Experimental results

As measured, C (at 550 nm, graphite) is found to have a refractive index of 2.52.
As measured, Ca2FeSi2O7 (at 589 nm, ferroåkermanite, in the basal plane) is found to have a refractive index of 1.69.
KCl (at 185.409 nm) was studied experimentally, and its refractive index equals 1.8271.
SiO2 (at 589 nm, tridymite, least principal value, 298 K) was studied experimentally, and its refractive index equals 1.469.
As measured, Al2O3 (R-3c, at 589 nm, corundum, birefringent) is found to have a refractive index of 1.76.
Fe2TiO5 (at 671 nm, pseudobrookite, Li light, greatest principal value) was studied experimentally, and its refractive index equals 2.42.
As measured, K2Si4O9 (at 589 nm, least principal value) is found to have a refractive index of 1.477.
As measured, K2Mg(SO4)2(H2O)4 (at 589 nm, leonite, greatest principal value) is found to have a refractive index of 1.488.